Na8B18Se18 (298 K) was studied experimentally, and its unit cell equals a = 10.99 Å, b = 16.279 Å, c = 11.49 Å.
As measured, CsSnPS4 (100 K) is found to have a unit cell of a = 18.048 Å, b = 6.202 Å, c = 6.841 Å.
As measured, NaCa2Ni2(VO4)3 (Ia-3d, garnet) is found to have a unit cell of a = 12.373 Å.
Mg3(SO4)2(OH)2(H2O)2 (orthorhombic) was studied experimentally, and its unit cell equals a = 7.177 Å, b = 9.804 Å, c = 12.775 Å.
As measured, Na3ZnB5O10 is found to have a unit cell of a = 6.673 Å, b = 18.173 Å, c = 7.866 Å.
CuCd2Al3(PO4)4F2(H2O)12 (goldquarryite, triclinic) was studied experimentally, and its unit cell equals a = 6.777 Å, b = 9.081 Å, c = 10.104 Å.
As measured, KBiO3 (Pn-3, KSbO3 type) is found to have a unit cell of a = 10.016 Å.
As measured, Li2FeSiO4 (P2_1/n) is found to have a unit cell of b = 5.022 Å.
As measured, Na4Al3Si9O24Cl (P42/n, marialite) is found to have a unit cell of a = 12.059 Å, c = 7.587 Å.
Th0.56Na0.44B6 (cubic hexaboride) was studied experimentally, and its unit cell equals a = 4.127 Å.
As measured, MoB2 (P6/mmm, C32) is found to have a unit cell of a = 3.04 Å, c = 3.07 Å.
As measured, Th2CH2 (P-3m1, hexagonal) is found to have a unit cell of a = 3.816 Å, c = 6.302 Å.